Values from experiment

PbSeO4 by measurement -> monoclinic angle β 103.27 °
BaTi6Cr2O16(H2O) (redledgeite, I2/m setting) by measurement -> monoclinic angle β 90.05 °
Fe(NO3)3(H2O)9 by measurement -> monoclinic angle β 95.52 °
RhAs2 (RhP2 type) by measurement -> monoclinic angle β 114.33 °
CdCs2(PO3)4 by measurement -> monoclinic angle β 102.02 °
Ca2Fe0.035Al0.035Si0.93O3.965 (β-Ca2SiO4 type) by measurement -> monoclinic angle β 94.45 °
CaSO4(H2O)2 (gypsum, 298 K) by measurement -> monoclinic angle β 113.83 °
KClO3 (monoclinic) by measurement -> monoclinic angle β 109.6 °
(Ni0.50Fe0.50)3(PO4)2 (sarcopside) by measurement -> monoclinic angle β 90.92 °
Al2(PO4)(OH)3 (augelite) by measurement -> monoclinic angle β 112.25 °
XeF4 (monoclinic) by measurement -> monoclinic angle β 99.6 °
Co3(AsO4)2(H2O)8 (erythrite, from crystal morphology, acute-angle setting) by measurement -> monoclinic angle β 75 °
Ca6.4(H0.6Si2O7)2(OH)2 (killalaite) by measurement -> monoclinic angle β 97.76 °
CsGd(SO4)2(H2O)4 by measurement -> monoclinic angle β 93.84 °
Rb3BP2 (monoclinic) by measurement -> monoclinic angle β 110.53 °
HoO(OH) (monoclinic) by measurement -> monoclinic angle β 109 °
GdCa4O(BO3)3 by measurement -> monoclinic angle β 101.27 °
ErO(OH) (monoclinic) by measurement -> monoclinic angle β 109.2 °
CaBe(PO4)F (herderite) by measurement -> monoclinic angle β 90 °
H6U(UO2SiO4)6(H2O)30 (swamboite) by measurement -> monoclinic angle β 103.4 °
RbNb6Cl12O2 by measurement -> monoclinic angle β 101.34 °
NaMnSO4F (monoclinic, I2/c cell setting) by measurement -> monoclinic angle β 105.06 °
KAlSi3O8 (high sanidine, natural, Or91Ab6An3) by measurement -> monoclinic angle β 115.99 °
V2O3 (monoclinic) by measurement -> monoclinic angle β 96.75 °